By experiment, one obtains for (NH4)6NiMo9O32 (61Ni, relative to 15% Cr/Ni alloy, for Ni, 80 K) an isomer shift of -0.33 mm/s.